## Sn
Lab-measured results
bulk modulus: 52 GPa